Measured properties

formula, source, formation enthalpy [kcal/mol]
"CrCl2(H2O)3 (pale blue form, 298 K)", lab-measured, -308.9
MnAl4 (298 K), lab-measured, -20.6
MoOCl4 (298 K), lab-measured, -153
NaH (298 K), lab-measured, -13.94
Ag(NH3)2NO3 (298 K), lab-measured, -85
Sr3(PO4)2 (298 K), lab-measured, -980
PuC0.87 (298 K), lab-measured, -12.4
InTe (298 K), lab-measured, -17.2
Ni2Ge (298 K), lab-measured, -26.3
UBe13 (298 K), lab-measured, -39.3
PtBr3 (298 K), lab-measured, -30.5
FeWO4 (298 K), lab-measured, -276
"RbH (Fm-3m, rock-salt)", lab-measured, -13
SnSe (298 K), lab-measured, -21.7
BaI2(H2O)7 (298 K), lab-measured, -639.7
KAlSi3O8 (microcline), lab-measured, -947.3